{"formula": "Pb3(AsO4)2", "source": "measured", "density [g/cm³]": 7.8}
{"formula": "C (Fd-3m, diamond, 300 K)", "source": "measured", "density [g/cm³]": 3.5}
{"formula": "Ce (Fm-3m, fcc, 288 K)", "source": "measured", "density [g/cm³]": 6.9}
{"formula": "C (Fd-3m, diamond, natural diamond)", "source": "measured", "density [g/cm³]": 3.5}
{"formula": "Cr (Im-3m, bcc, 293 K)", "source": "measured", "density [g/cm³]": 7.2}
{"formula": "Na4B10O17(H2O)5 (nasinite)", "source": "measured", "density [g/cm³]": 2.1}
{"formula": "CaB2O4 (IV, high-pressure form made at 25-40 kbar)", "source": "measured", "density [g/cm³]": 3.4}
{"formula": "Cd", "source": "measured", "density [g/cm³]": 8.6}
{"formula": "Al (fcc, commercial-purity aluminium (1xxx series))", "source": "measured", "density [g/cm³]": 2.7}
{"formula": "CaCO3 (powder, ground natural calcium carbonate filler)", "source": "measured", "density [g/cm³]": 2.7}
{"formula": "Na2Mn5FeAl(PO4)6 (bobfergusonite, monoclinic)", "source": "measured", "density [g/cm³]": 3.5}
{"formula": "PuF3 (hexagonal, tysonite type)", "source": "measured", "density [g/cm³]": 9.3}